Laboratory data

SiC (4H, longitudinal) | experimental | electron mass 0.29 m_e
BaSnO3 (Pm-3m, film, 7.6e+20 carriers per cm³, cubic perovskite, degenerate n-type, raised by nonparabolicity) | experimental | electron mass 0.36 m_e
Sn (Fd-3m, α (diamond), light electrons) | experimental | electron mass 0.026 m_e
(Cd0.7Zn0.26Mn0.04)3As2 (3e+18 carriers per cm³, cyclotron mass at Fermi level, zero-field value, degenerate n-type) | experimental | electron mass 0.04 m_e
Ga2O3 | experimental | electron mass 0.28 m_e
InSb (isotropic, approximate) | experimental | electron mass 0.014 m_e
SiC (P63mc, 6H, geometric mean of M-Gamma and M-K masses, in the basal plane) | experimental | electron mass 0.48 m_e
SiC (P63mc, film, 6H, n-type epitaxial layer, in the basal plane) | experimental | electron mass 0.42 m_e
Si (Fd-3m, diamond, effective average) | experimental | electron mass 1.1 m_e
Cd3As2 (bottom of the first conduction band) | experimental | electron mass 0.012 m_e
SiC (R3m, 15R) | experimental | electron mass 1 m_e
CdTe | experimental | electron mass 0.095 m_e